Experimental results

| compound | Grüneisen parameter, measured |
|---|---|
| KBr (Fm-3m, rock-salt, thermodynamic, from thermal expansion, compressibility and specific heat) | 1.46 |
| CaO | 1.27 |
| Ta | 1.68 |
| Cu (ambient conditions) | 2.02 |
| Zn (hexagonal, anisotropic component, strain perpendicular to c, in the basal plane, 283 K) | 2.15 |
| CaMgSi2O6 (diopside, at normal volume (V/V0 = 1)) | 0.9 |
| In (tetragonal, 293 K) | 2.35 |
| SiO2 (α-quartz, from measured expansion, bulk modulus and heat capacity, 293 K) | 0.668 |